Laboratory data

CaRbP3O9 (monoclinic CaNH4P3O9 type, congruent) by measurement -> melting point 1180 K
LaSe by measurement -> melting point 2250 K
Co2SiO4 (orthorhombic) by measurement -> melting point 1695 K
TiB2 by measurement -> melting point 3470 K